Measurements on Ge0.85Mn0.15Te (polycrystal, 4.8e+21 carriers per cm³, rhombohedral, 298 K) yield a hole mobility of 4.41 cm²/(V s).
By experiment, one obtains for GaAs0.25Sb0.75 (film, 1e+17 carriers per cm³, vapour-grown single-crystal epitaxial film, 300 K) a hole mobility of 48 cm²/(V s).
Measurements on Hg0.70Cd0.30Te (film, 6.1e+16 carriers per cm³, p-type, arsenic-doped MOCVD epitaxial layer, Hall, 77 K) yield a hole mobility of 353 cm²/(V s).
By experiment, one obtains for GaAs (approximate value, 300 K) a hole mobility of 400 cm²/(V s).
Measurements on LaCuOSe (film, epitaxial film, nominally undoped, approximate, Hall, 298 K) yield a hole mobility of 8 cm²/(V s).
By experiment, one obtains for AlSb (highest experimental value, Hall, 77 K) a hole mobility of 4000 cm²/(V s).
Measurements on CdTe (pure material, phonon-limited, 300 K) yield a hole mobility of 100 cm²/(V s).
Measurements on ZnO (film, 2e+16 carriers per cm³, N-doped p-type, N 2e20 cm-3, compensation 0.8, 298 K) yield a hole mobility of 8 cm²/(V s).
By experiment, one obtains for GaAs (doping 1e16 cm-3, drift, 300 K) a hole mobility of 310 cm²/(V s).
By experiment, one obtains for GeSe2 (amorphous, drift, 298 K) a hole mobility of 0.04 cm²/(V s).
Measurements on CeFe3CoSb12 (Im-3, polycrystal, 4.4e+21 carriers per cm³, filled skutterudite, p-type, 98% dense, Hall, 298 K) yield a hole mobility of 1.7 cm²/(V s).
By experiment, one obtains for SnTe (Fm-3m, NaCl type) a hole mobility of 400 cm²/(V s).
By experiment, one obtains for Sn (Fd-3m, α, heavy holes, 77 K) a hole mobility of 1600 cm²/(V s).
By experiment, one obtains for CuBO2 (film, 1e+17 carriers per cm³, p-type, sol-gel) a hole mobility of 100 cm²/(V s).
By experiment, one obtains for Cu2S (β, hexagonal chalcocite, 473 K) a hole mobility of 0.43 cm²/(V s).
By experiment, one obtains for Si (very lightly doped limit, 300 K) a hole mobility of 450 cm²/(V s).
Measurements on PbTe (cubic, 300 K) yield a hole mobility of 700 cm²/(V s).
By experiment, one obtains for CdS (300 K) a hole mobility of 25 cm²/(V s).
By experiment, one obtains for CdTe (highest experimental value, Hall, 77 K) a hole mobility of 500 cm²/(V s).
Measurements on GaAs (film, 6.5e+16 carriers per cm³, p-type, Mn-doped, MBE layer, highest reported, Hall, 300 K) yield a hole mobility of 320 cm²/(V s).
Measurements on CdTe (p-type, vapour-grown, high resistivity, 290 K) yield a hole mobility of 82 cm²/(V s).
By experiment, one obtains for GaN (film, 1.4e+18 carriers per cm³, p-type, Mg-doped, grown by PAMBE) a hole mobility of 7.5 cm²/(V s).
Measurements on CdTe (film, p-type, heavily As-doped epitaxial layer, Hall, 230 K) yield a hole mobility of 157 cm²/(V s).
By experiment, one obtains for Si (amorphous, film, hydrogenated a-Si:H, boron-doped, Hall) a hole mobility of 0.03 cm²/(V s).